Reported measurements

LaB6 (thermionic cathode material) | experimental | work function 2.69 eV
Si (approximate, independent of doping) | experimental | work function 4.8 eV
Al ((111) face) | experimental | work function 4.26 eV
Rb | experimental | work function 2.13 eV
Ge (300 K) | experimental | work function 4.4 eV
Pd (film, deposited at 77 K, unannealed) | experimental | work function 4.95 eV
Cu (film, sintered at 200 C) | experimental | work function 4.66 eV
Zn (film, freshly evaporated clean polycrystalline film) | experimental | work function 4.2 eV
LaB6 (polycrystal, 300 K) | experimental | work function 2.77 eV
Ti (P63/mmc, hcp) | experimental | work function 4.53 eV
Ca12Al14O33 (film, electride C12A7:e-, polycrystalline film, vacuum annealed at 600 C, some residual surface carbon) | experimental | work function 2.6 eV
Yb | experimental | work function 2.5 eV
WSe2 (p-type, exfoliated bulk crystal) | experimental | work function 5.5 eV
NbB2 | experimental | work function 3.65 eV
Sr (Fm-3m, fcc) | experimental | work function 2.35 eV
C (graphene) | experimental | work function 4.4 eV
Mo ((111) face, bcc, clean surface, relative to the tip's average work function) | experimental | work function 4.2 eV
Ir | experimental | work function 5.7 eV
W (approximate, surface-state dependent) | experimental | work function 4.57 eV
TiC ((110) face) | experimental | work function 3.7 eV
Ag (average of literature values) | experimental | work function 4.46 eV
Mo ((001) face) | experimental | work function 4.4 eV
Ta (average of several sources) | experimental | work function 4.07 eV
C (mean of literature values, surface cleanliness less certain) | experimental | work function 4.36 eV
Ge | experimental | work function 5.15 eV
Ag (in vacuum, mean of scattered values) | experimental | work function 4.21 eV
C (graphite, freshly cleaved HOPG, used as calibration reference) | experimental | work function 4.65 eV
Ni (measured in UHV) | experimental | work function 5.1 eV
W (Richardson constant 60 A/cm2K2) | experimental | work function 4.5 eV
Cu (film, as evaporated, unsintered) | experimental | work function 4.61 eV
Cr (approximate mid-value of reported values) | experimental | work function 4.5 eV
Sn (relatively uncertain value) | experimental | work function 4.42 eV